BaZn(TeO3)Cl2 possesses a band gap of about 4.48 eV.

ZnGeAs2 has a 1.15 eV band gap.